According to lab measurements, Ti (Im-3m, β, for V, 1673 to 1923 K) has a diffusion prefactor D0 of 0.06 cm²/s.
According to lab measurements, Na0.78WO3 (for Na) has a diffusion prefactor D0 of 0.87 cm²/s.
In the laboratory, CaMgSi2O6 (diopside, for O) shows a diffusion prefactor D0 of 4.3 cm²/s.
In the laboratory, Be92.1Ni7.9 (polycrystal, for Ni, 1173 to 1373 K) shows a diffusion prefactor D0 of 0.23 cm²/s.